Experimental results

In the laboratory, LiRh (LiRh type) shows a unit cell of a = 2.649 Å, c = 4.359 Å.
According to lab measurements, (NH4)2IrCl6 (cubic cell) has a unit cell of a = 9.87 Å.
In the laboratory, Al(BH4)3 (β) shows a unit cell of a = 18.021 Å, b = 6.138 Å, c = 6.199 Å.
In the laboratory, K2NaPdF6 (I4/mmm, tetragonal distorted elpasolite) shows a unit cell of a = 5.87 Å, c = 8.72 Å.
According to lab measurements, Sr2.7La0.3Fe1.4Co0.6O7 (I4/mmm, ceramic, n = 2 Ruddlesden-Popper, oxygen-deficient (7-delta), in air, <3% perovskite impurity, 1173 K) has a unit cell of a = 3.928 Å, c = 20.447 Å.
In the laboratory, Li0.33TiS2 (P-3m1) shows a unit cell of a = 3.444 Å.
In the laboratory, ZrN0.27H0.35 (P-3m1, hexagonal) shows a unit cell of a = 3.274 Å, c = 5.24 Å.
According to lab measurements, Na3AlF6 (cryolite, monoclinic) has a unit cell of b = 5.62 Å, c = 7.82 Å.
According to lab measurements, LiH (Fm-3m, rock-salt, deuteride, 6LiD isotopic composition, 235 K) has a unit cell of a = 4.061 Å.
According to lab measurements, Ac2O3 (P-3m1, La2O3 type) has a unit cell of a = 4.078 Å.
In the laboratory, LiFeO2 (Fm-3m, disordered NaCl type, quenched from high temperature) shows a unit cell of a = 4.141 Å.
In the laboratory, CoNH4P3O9 (benitoite type) shows a unit cell of a = 6.695 Å, c = 9.819 Å.
In the laboratory, ZrFe1.8Al0.2 (Fd-3m, C15 (MgCu2 type), 293 K) shows a unit cell of a = 7.098 Å.
According to lab measurements, CsAg3S2 (KCu3S2 type) has a unit cell of a = 16.17 Å, c = 8.93 Å.
In the laboratory, Ca2SiO4 (powder, γ) shows a unit cell of c = 6.773 Å.
According to lab measurements, LaOF (powder, γ (tetragonal), 298 K) has a unit cell of a = 4.08 Å, c = 5.798 Å.
According to lab measurements, Sm2S3 (α) has a unit cell of a = 7.382 Å, b = 15.378 Å, c = 3.974 Å.
According to lab measurements, CuNa3P3O10(H2O)12 has a unit cell of a = 15.052 Å, b = 9.234 Å, c = 14.767 Å.
In the laboratory, Al2Si4O10(OH)2 (pyrophyllite, 2M1 mica type) shows a unit cell of a = 5.14 Å, b = 8.9 Å, c = 18.55 Å.
In the laboratory, SiC (19H) shows a unit cell of a = 3.079 Å, c = 47.85 Å.
In the laboratory, Ca4Al6Si6O24CO3 (P4/m, meionite, synthetic) shows a unit cell of a = 12.13 Å.
In the laboratory, RbPrSiS4 (orthorhombic) shows a unit cell of a = 6.461 Å, b = 6.649 Å, c = 17.116 Å.
In the laboratory, BiFeO3 (R3c, rhombohedrally distorted perovskite, bulk, hexagonal axes) shows a unit cell of a = 5.58 Å, c = 13.867 Å.
In the laboratory, Pb3SO6 (α, triclinic, 45 K) shows a unit cell of a = 7.144 Å, b = 5.755 Å, c = 8.046 Å.
In the laboratory, Sm5Co19B6 (P6/mmm, 298 K) shows a unit cell of a = 5.101 Å, c = 16.63 Å.
In the laboratory, DyGa (CrB type (Bf)) shows a unit cell of a = 4.3 Å, b = 10.89 Å, c = 4.067 Å.
In the laboratory, Ag2Te (hessite) shows a unit cell of a = 8.09 Å, b = 4.48 Å, c = 8.96 Å.
In the laboratory, BaTm0.5Ta0.5O3 (Fm-3m, (NH4)3FeF6 type) shows a unit cell of a = 8.406 Å.
In the laboratory, FeAl(PO4)(OH)2(H2O) (childrenite, Bba2 setting) shows a unit cell of a = 10.395 Å, b = 13.394 Å, c = 6.918 Å.
According to lab measurements, Ca2FeAl2(SiO4)(Si2O7)O(OH) (epidote) has a unit cell of a = 8.96 Å, b = 5.63 Å.
In the laboratory, Fe3Al4(PO4)4(OH)6(H2O)2 (gormanite) shows a unit cell of a = 11.79 Å, b = 5.11 Å, c = 13.57 Å.
In the laboratory, Na2H2P2O6(H2O)6 shows a unit cell of a = 14.12 Å, b = 7 Å, c = 12.71 Å.